Task: give the experimental result for Po (atomization enthalpy at 298 K, 298 K).
Answer: cohesive energy 142 kJ/mol

Q: What cohesive energy has been measured for Ti (enthalpy of atomization)?
A: 473 kJ/mol.

Task: give the experimental result for Po (atomisation enthalpy at 298 K, 298 K).
Answer: cohesive energy 144 kJ/mol

Q: What cohesive energy has been measured for Au (Fm-3m, fcc, heat of atomization)?
A: 354 kJ/mol.

Task: give the experimental result for S (sublimation enthalpy).
Answer: cohesive energy 277 kJ/mol

Task: give the experimental result for Ar (solid).
Answer: cohesive energy 7.7 kJ/mol

Task: give the experimental result for P (atomisation enthalpy at 298 K, 298 K).
Answer: cohesive energy 316 kJ/mol

Q: What cohesive energy has been measured for Na (atomisation enthalpy at 298 K, from the element's standard state, 298 K)?
A: 108 kJ/mol.